| compound | band gap [eV], measured |
|---|---|
| AgCl (Fm-3m, NaCl structure, indirect, at low temperature) | 3.25 |
| Te (approximate value) | 0.3 |
| TiO2 (I41/amd, anatase, 10 K) | 3.46 |
| GaAs (band-gap emission peak, electron-irradiated and annealed, Si-doped, photoluminescence, 77 K) | 1.51 |
| Bi2Te3 (approximate value) | 0.15 |
| BiOBr (P4/nmm, matlockite, indirect, approximate value) | 2.7 |
| W0.006V0.994O2 (low-temperature insulating phase, approximate, low-temperature end of measured range below 323 K transition, tunnelling spectroscopy) | 0.7 |
| CuInSe2 (I-42d, film, chalcopyrite, free-exciton line plus calculated 7.6 meV exciton binding energy; epitaxial on GaAs(001), photoluminescence, 102 K) | 1.05 |